C (film, approximate, sputtered at 30 mtorr Ar, 0.11 um thick on Si) was studied experimentally, and its nanoindentation hardness equals 23 GPa. ZnTe (bulk sample) was studied experimentally, and its nanoindentation hardness equals 1.4 GPa.